By experiment, one obtains for UO3 (γ) a density of 8.02 g/cm³.
By experiment, one obtains for Nb (fibre) a density of 8.6 g/cm³.
By experiment, one obtains for PbCu(VO4)(OH) (Pnma, mottramite, calculated from X-ray cell) a density of 6.19 g/cm³.
By experiment, one obtains for NbB (orthorhombic, theoretical density) a density of 7.6 g/cm³.
By experiment, one obtains for H3PO2 (292 K) a density of 1.493 g/cm³.
Measurements on Sc yield a density of 3.01 g/cm³.
Measurements on Pa (tetragonal, 298 K) yield a density of 15.4 g/cm³.
By experiment, one obtains for V (Im-3m, bcc, 293 K) a density of 6.09 g/cm³.
By experiment, one obtains for AsS (P21/c, realgar, calculated from cell) a density of 3.59 g/cm³.
By experiment, one obtains for P (yellow (alpha)) a density of 1.82 g/cm³.
Measurements on Nb (240 K) yield a density of 8.5655 g/cm³.
By experiment, one obtains for HgBr2 (293 K) a density of 6.06 g/cm³.
Measurements on CuF2(H2O)2 (C2/m, calculated from lattice constants, 298 K) yield a density of 2.958 g/cm³.
Measurements on Ag7PbP3S12 (hexagonal, 485 K) yield a density of 4.766 g/cm³.
By experiment, one obtains for CaTiSiO5 (P21/c, titanite, calculated from unit cell) a density of 3.53 g/cm³.
Measurements on Ru (P63/mmc, hcp, calculated from X-ray cell) yield a density of 12.438 g/cm³.
Measurements on Rh (initial density of shock-compression sample) yield a density of 12.42 g/cm³.
By experiment, one obtains for LaOBr (tetragonal, Tb- or Tm-doped phosphor) a density of 6.13 g/cm³.
Measurements on Mn(ClO4)2(H2O)6 (298 K) yield a density of 2.1 g/cm³.
Measurements on Mn2B yield a density of 7.2 g/cm³.
By experiment, one obtains for Cu3LuS3 (P-3, trigonal) a density of 6.4 g/cm³.
Measurements on Ca2H2Si2O7(H2O) (suolunite) yield a density of 2.683 g/cm³.
By experiment, one obtains for Si3N4 (Fd-3m, cubic spinel, approximate, high-pressure phase metastable at ambient pressure) a density of 3.93 g/cm³.
By experiment, one obtains for Mg0.9Fe0.1SiO3 (bronzite) a density of 3.284 g/cm³.
By experiment, one obtains for TlBr (298 K) a density of 7.5 g/cm³.
Measurements on La0.6Ca0.4MnO3 (powder, orthorhombic perovskite) yield a density of 5.92 g/cm³.
Measurements on SiO2 (P3121, α-quartz, 298 K) yield a density of 2.6495 g/cm³.
By experiment, one obtains for CuSiF6(H2O)4 (P21/c) a density of 2.56 g/cm³.
Measurements on NbC0.785 (NaCl type) yield a density of 7.716 g/cm³.
Measurements on Cr2GaC (211 MAX phase, theoretical density from lattice parameters) yield a density of 6.81 g/cm³.
Measurements on USi2 (I41/amd, α, ThSi2 type) yield a density of 8.98 g/cm³.
By experiment, one obtains for MgAl5.2O8.8 (Fd-3m, spinel, 298 K) a density of 3.619 g/cm³.